Q: What standard entropy has been measured for MnAl2O4 (298 K)?
A: 103.8 J/(mol K).

Task: give the experimental result for MnS (Fm-3m, alabandite, 298.15 K).
Answer: standard entropy 80.3 J/(mol K)